Reported measurements

- Si3N4 (amorphous, at 619.9 nm): reflectance (experimental) 11 %
- MnO(OH) (at 580 nm, manganite, middle principal value): reflectance (experimental) 17 %
- Pd8As3 (at 589 nm, stillwaterite, R1, polished section): reflectance (experimental) 53.1 %
- Sb2S3 (Pnma, at 700 nm, stibnite, R2, higher of the two polarised reflectances): reflectance (experimental) 40.5 %